In the laboratory, Na2Mg(B6O8(OH)4)2(H2O)4 (P21/c, at 589 nm, aristarainite, middle principal value) shows a refractive index of 1.498.

In the laboratory, Rb2Cu(SO4)2(H2O)6 (monoclinic, middle principal value) shows a refractive index of 1.491.

According to lab measurements, KNbO3 (Amm2, at 532 nm, orthorhombic, middle principal value, 298 K) has a refractive index of 2.3223.

In the laboratory, Al2Si2O5(OH)4 (halloysite, single tabulated value) shows a refractive index of 1.555.

According to lab measurements, La (at 435.8 nm) has a refractive index of 1.35.

According to lab measurements, As8S9 (P2/c, at 589 nm, alacranite, greatest principal value) has a refractive index of 2.52.

In the laboratory, PbSO4 (at 486.1 nm, anglesite, F line, greatest principal value, 293 K) shows a refractive index of 1.9126.

According to lab measurements, Li4SiO4 (at 589 nm, least principal value) has a refractive index of 1.602.

According to lab measurements, Li2SO4(H2O) (at 589 nm, monoclinic, greatest principal value) has a refractive index of 1.4863.

According to lab measurements, SiC (at 400 nm, in the basal plane) has a refractive index of 2.76.

In the laboratory, Cu (film, mean visible light, rounded) shows a refractive index of 0.65.

According to lab measurements, FePO4(H2O)2 (at 589 nm, strengite, middle principal value) has a refractive index of 1.708.

According to lab measurements, Ca6Si3O11(OH)2 (P-1, at 589 nm, dellaite, sample with 2V = 65 deg, greatest principal value) has a refractive index of 1.66.

In the laboratory, Fe3(PO4)2(OH)3(H2O)5 (at 589 nm, ferristrunzite, middle principal value) shows a refractive index of 1.698.

According to lab measurements, Na2S2O3(H2O)5 (at 671 nm, greatest principal value) has a refractive index of 1.5311.

In the laboratory, Mg3Si4O10(OH)2 (at 589 nm, talc, least principal value) shows a refractive index of 1.554.